Table 8. Band gap of some solids
Material	$E_g$ (eV)
ZrTe₅	0.07
GeTe	0.7